Values from experiment

| composition | diffusion prefactor D0 [cm²/s], measured |
|---|---|
| Ag (Fm-3m, fcc, second term of two-exponential fit, for Ag, 550 to 1228 K) | 15.1 |